Laboratory data

composition	unit cell (measured)
Ba2GdNbO6 (tetragonal)	a = 5.994 Å, c = 8.511 Å
CuNa4(P3O9)2(H2O)4	a = 7.907 Å, b = 8.364 Å, c = 7.122 Å
K2La(NO3)5(H2O)2	a = 11.336 Å, b = 21.621 Å, c = 12.355 Å
Hg0.8Ru0.2Ba2CuO4.2	a = 3.879 Å, c = 9.473 Å
Rh0.8Co1.2MnSn (Fm-3m, L2_1 Heusler)	a = 6.106 Å
Mn3O4 (I41/amd, hausmannite)	a = 5.76 Å, c = 9.46 Å
Pb0.4Sn0.6Te (powder)	a = 6.378 Å
Cu2ZnSiSe4 (orthorhombic)	a = 7.83 Å
Li1.25Ga0.25Ti1.5O4 (spinel, superstructure on octahedral sites)	a = 8.35 Å
CsIO3 (perovskite)	a = 4.669 Å
Mn5C2 (monoclinic)	a = 5.086 Å, b = 4.578 Å, c = 11.66 Å
YB6 (cubic)	a = 4.102 Å
CuLuPbSe3 (orthorhombic)	a = 10.386 Å, b = 4.025 Å, c = 13.406 Å
Na2Ta2O5F2 (β)	a = 12.855 Å, b = 7.349 Å, c = 12.833 Å
Na0.10WO3 (tetragonal)	a = 5.25 Å, c = 3.9 Å
FeBO3 (R-3c, powder, calcite type, 298 K)	a = 4.628 Å, c = 14.488 Å